SiC (whiskers) | lab-measured | density 3.22 g/cm³
MnFe(SiO3)2 (P-1, pyroxmangite, 298 K) | lab-measured | density 3.817 g/cm³
S2N2(SbCl5)2 (I-42d) | lab-measured | density 2.64 g/cm³
CdSO4 (293 K) | lab-measured | density 4.69 g/cm³
Gd2SiO5 | lab-measured | density 6.71 g/cm³
Pb3MgNb2O9 (unpoled, 296 K) | lab-measured | density 7.8 g/cm³
NOClO4 (solid, 291 K) | lab-measured | density 2.169 g/cm³
SrGe0.76 (Immm, orthorhombic) | lab-measured | density 3.95 g/cm³